## NaCl (yellow light)
Lab-measured results
refractive index: 1.53

## TiO2 (at 589 nm, brookite, greatest principal value)
Lab-measured results
refractive index: 2.741

## AlO(OH) (Pnma, at 589 nm, diaspore, middle principal value)
Lab-measured results
refractive index: 1.715

## Ca2SiO4(H2O) (at 589 nm, second orthorhombic phase ({100} laths), least principal value)
Lab-measured results
refractive index: 1.614

## CaSO4(H2O)2 (at 589 nm, greatest principal value, 298 K)
Lab-measured results
refractive index: 1.53

## U(PO4)(OH)(H2O)2.7 (at 589 nm, vyacheslavite, least principal value)
Lab-measured results
refractive index: 1.7

## (NH4)2Pb(SO4)2 (at 589 nm, along c)
Lab-measured results
refractive index: 1.642

## PbS
Lab-measured results
refractive index: 3.91